Reported measurements

As measured, GaAs (with Ru) is found to have a Schottky barrier for electrons of 1.1 eV. SiC (P63mc, 6H, n-type, with Cs) was studied experimentally, and its Schottky barrier for electrons equals 0.57 eV. Si (with Ni, 300 K) was studied experimentally, and its Schottky barrier for electrons equals 0.61 eV. As measured, SiC (P63mc, (0001) face, 6H, laterally homogeneous, image-force corrected, with Cu) is found to have a Schottky barrier for electrons of 1.3 eV. GaP (n-type, with Au) was studied experimentally, and its Schottky barrier for electrons equals 1.4 eV. As measured, SiC (F-43m, film, (100) face, 3C, grown on Si, with Pd) is found to have a Schottky barrier for electrons of 0.95 eV. As measured, ZnSe (film, MBE layer, MSM photodetector contact, with Pd) is found to have a Schottky barrier for electrons of 1.3 eV. As measured, SiC ((0001) face, 6H, laterally homogeneous, extrapolated to image-force ideality factor, with Pd) is found to have a Schottky barrier for electrons of 1.2 eV.